Experimental results

When Y3Ga1.4Fe3.6O12 (Ia-3d, garnet) is measured, the magnetic order is ferrimagnetic. When TiCr2Se4 (4.2 K) is measured, the magnetic order is ferromagnetic. When Au5Mn2 (C2/m, monoclinic) is measured, the magnetic order is antiferromagnetic. When La0.7Sr0.3MnO3 is measured, the magnetic order is ferromagnetic. Researchers measured CeMg (Pm-3m, CsCl type) and found that its magnetic order is antiferromagnetic. Researchers measured CrSe (P63/mmc, powder, NiAs type, non-collinear umbrella structure) and found that its magnetic order is antiferromagnetic. When K2FeF4 (I4/mmm, K2NiF4 type) is measured, the magnetic order is antiferromagnetic. When ErBa2Fe3O8 (P4/mmm, G-type, Fe sublattice) is measured, the magnetic order is antiferromagnetic. When Cu2MnAl (Heusler alloy) is measured, the magnetic order is ferromagnetic. Researchers measured EuCu3Fe4O12 (Im-3, A-site-ordered quadruple perovskite) and found that its magnetic order is antiferromagnetic. Researchers measured HoZn (Pm-3m, CsCl-structure) and found that its magnetic order is ferromagnetic. Researchers measured K0.5Rb1.5AgF4 (2D ferromagnetic coupling) and found that its magnetic order is ferromagnetic. Researchers measured Sc2MnRu2Rh3B2 and found that its magnetic order is antiferromagnetic. When Nd0.7Ca0.3MnO3 (P21/m, P2_1/m, low-temperature charge-ordered insulating phase) is measured, the magnetic order is antiferromagnetic. Researchers measured BiFeO3 (R3c, rhombohedrally distorted perovskite, G-type with incommensurate cycloidal modulation, period 620 A) and found that its magnetic order is antiferromagnetic. Researchers measured CoPt (fcc, atomically disordered) and found that its magnetic order is ferromagnetic.